{"formula": "SiO2 (α-quartz, 298 K)", "source": "measured", "piezoelectric coefficient d14 [pC/N]": -0.7}
{"formula": "InAs (F-43m, zincblende)", "source": "measured", "piezoelectric coefficient d14 [pC/N]": -1.1}
{"formula": "KH2AsO4 (273 K)", "source": "measured", "piezoelectric coefficient d14 [pC/N]": 26.6}
{"formula": "GaSb (F-43m, zincblende, 300 K)", "source": "measured", "piezoelectric coefficient d14 [pC/N]": 2.9}
{"formula": "SiO2 (quartz)", "source": "measured", "piezoelectric coefficient d14 [pC/N]": 0.7247}
{"formula": "GaAs", "source": "measured", "piezoelectric coefficient d14 [pC/N]": 2.6}